[experimental] Cs2Ta6TiO18 (P-3m1, powder): unit cell = a = 7.513 Å, c = 8.227 Å
[experimental] KTaO3 (Pm-3m, cubic perovskite): unit cell = a = 3.99 Å
[experimental] NH4NO3 (Pm-3m, I, CsCl type, high-temperature form, 125-169 C): unit cell = a = 4.4 Å
[experimental] KCoF3 (tetragonal perovskite, 78 K): unit cell = a = 4.057 Å, c = 4.049 Å
[experimental] Cu3PS4: unit cell = c = 6.04 Å
[experimental] Fe2TiO4 (ulvöspinel): unit cell = a = 8.535 Å
[experimental] Np (P4212, β, 586 K): unit cell = a = 4.896 Å, c = 3.387 Å
[experimental] Sn4P3 (R-3m, Bi3Se4 type): unit cell = a = 3.967 Å, c = 35.3 Å
[experimental] K2Pb(SO4)2 (trigonal): unit cell = a = 5.5 Å
[experimental] Ca(Ni0.5W0.5)O3 (orthorhombic): unit cell = a = 5.55 Å, b = 5.4 Å, c = 7.7 Å
[experimental] AlMoB (AlMoB type, oC12): unit cell = a = 3.212 Å, b = 13.985 Å, c = 3.102 Å
[experimental] Na(UO2)BO3 (orthorhombic): unit cell = a = 10.712 Å, b = 5.78 Å, c = 6.862 Å
[experimental] Fe0.5Mn0.5WO4 (wolframite): unit cell = a = 4.782 Å, b = 5.731 Å, c = 4.982 Å
[experimental] ZrO2 (powder, monoclinic, in oxidized Zr(Cr0.15Fe0.85)2 powder, 298 K): unit cell = a = 5.131 Å, b = 5.179 Å, c = 5.305 Å
[experimental] HgSb4S8 (livingstonite, monoclinic cell): unit cell = a = 30.25 Å, b = 3.98 Å, c = 21.6 Å
[experimental] OsB2 (orthorhombic): unit cell = a = 4.684 Å, b = 2.872 Å, c = 4.076 Å